compound	superconducting temperature (lab-measured) [K]
Li3CsC60 (approximate value)	10
SrC6 (graphite intercalation compound)	1.65
MoN0.65 (film, cubic, onset, on MgO, grown at 120 mTorr)	4.2
UBe13 (in 75 kOe magnetic field)	0.22
Zn (natural isotopic composition)	0.905
Cd2Re2O7 (pyrochlore)	1.3
YBa2Cu3O7 (oxygen content 7-δ, maximum for class)	92
Sm1.85Ce0.15CuO4 (oxygen-deficient)	18
YBa2Cu3O6.8 (powder)	81
Tl2Ba2Ca2Cu3O10 (I4/mmm, highest Tc, O10+delta)	128
Ag0.2Sn0.2Pb0.2Bi0.2In0.2Te (Fm-3m, NaCl type)	2.4
Bi2Sr2CuO6 (approximate value)	10
GaV2.95 (Pm-3n, A15)	14.8
YBa2Cu3O7 (film, oxygen 7-δ, near optimal doping, on LaAlO3)	90
MgB2 (film, zero resistance, 100 nm epitaxial MBE film on sapphire, Tc reduced from bulk)	20.3
Ti0.95Mo0.05 (α'' martensite, quenched and deformed, modal value of broadened transition)	3.197